Laboratory data

Al2O3 (ceramic, electronic packaging substrate material) | measured | thermal conductivity 20 W/(m K)
LiLuF4 (along a, 152 K) | measured | thermal conductivity 12 W/(m K)
BaGa4Se7 | measured | thermal conductivity 0.56 W/(m K)
Yb0.2Co4Sb12 (semifilled skutterudite, 298 K) | measured | thermal conductivity 2.6 W/(m K)
As2Se3 (amorphous, glass) | measured | thermal conductivity 0.2 W/(m K)
Cu (polycrystal, oxygen-free copper, 99.9%, typical wrought) | measured | thermal conductivity 391 W/(m K)
Ca3Al2Si3O12 (polycrystal, garnet (grossularite), 298 K) | measured | thermal conductivity 5.5 W/(m K)
SiO2 (amorphous, fused silica, 473 K) | measured | thermal conductivity 1.6 W/(m K)
SiO2 (α-quartz, 295 K) | measured | thermal conductivity 7.7 W/(m K)
SiC (P63mc, 6H, along a, 300 K) | measured | thermal conductivity 450 W/(m K)
Al (673 K) | measured | thermal conductivity 228 W/(m K)
Mg (400 K) | measured | thermal conductivity 153 W/(m K)
Cu (approximate, at unspecified elevated temperature) | measured | thermal conductivity 351 W/(m K)
Fe (338 K) | measured | thermal conductivity 75 W/(m K)
HgTe0.1Se0.9 (F-43m, polycrystal, zincblende, lattice part, 293 K) | measured | thermal conductivity 1.1 W/(m K)
Zn (hcp, 692.5 K) | measured | thermal conductivity 96 W/(m K)